Experimental results

GeI2 was studied experimentally, and its heat of fusion equals 33.3 kJ/mol.
As measured, N2O4 (solid) is found to have a heat of fusion of 14.652 kJ/mol.
Pb was studied experimentally, and its heat of fusion equals 4.77 kJ/mol.
H2O (ice) was studied experimentally, and its heat of fusion equals 6.024 kJ/mol.
As measured, HgI2 (yellow) is found to have a heat of fusion of 18.8 kJ/mol.
As measured, CaF2 (β, 1691 K) is found to have a heat of fusion of 29.71 kJ/mol.
As measured, Ce is found to have a heat of fusion of 5 kJ/mol.
As measured, CdSb is found to have a heat of fusion of 32 kJ/mol.